Measured properties

- C (film, diamond, HFACVD polycrystalline film, 5.8 um thick): Young's modulus (measured) 1040 GPa
- Ta0.99O0.01 (oxygen in solution in Ta, from smoothed data): Young's modulus (measured) 188 GPa
- Al (commercial purity 99.5%): Young's modulus (measured) 70 GPa
- Ni (along [100]): Young's modulus (measured) 137 GPa
- SiC (ceramic, sintered with Al2O3 additive, high-purity beta-SiC powder, 1273 K): Young's modulus (measured) 405 GPa
- Si ((100) face, undoped, indentation modulus, 298 K): Young's modulus (measured) 165 GPa
- Pb: Young's modulus (measured) 16 GPa
- AlBCrSiTiN5 (film, nominal equimolar metals): Young's modulus (measured) 260 GPa
- Ni (film, nanocrystalline coating on Al foam, mean of four positions, line at 45 or 60 deg to interface): Young's modulus (measured) 221.6 GPa
- Zr (polycrystal, iodide crystal-bar Zr, dynamic at 800-1000 cycles/s, 298 K): Young's modulus (measured) 95.5 GPa
- ZrO2: Young's modulus (measured) 230 GPa
- Th (α): Young's modulus (measured) 72.4 GPa
- Si3N4 (ceramic, substrate ceramic, bend modulus): Young's modulus (measured) 318 GPa
- Fe (Fm-3m, austenite (fcc), 1208 K): Young's modulus (measured) 117 GPa
- Mg80Y10Cu10 (amorphous, melt-spun ribbon): Young's modulus (measured) 46 GPa
- TiZrHfNbV (polycrystal): Young's modulus (measured) 128 GPa
- Zn (minimum over directions, along c): Young's modulus (measured) 34.91 GPa
- Mg64Ni21Nd15 (amorphous): Young's modulus (measured) 47.4 GPa
- Al (fibre): Young's modulus (measured) 69 GPa
- Cu0.706Zn0.294 (298 K): Young's modulus (measured) 97 GPa
- CaF2 (polycrystal, Hill average computed from single-crystal elastic constants, 298 K): Young's modulus (measured) 109.6 GPa
- SiC (ceramic, hot-pressed from beta powder with B4C and C additives, 298 K): Young's modulus (measured) 384 GPa
- Pb (polycrystal, typical value, 298 K): Young's modulus (measured) 15 GPa
- Be: Young's modulus (measured) 294 GPa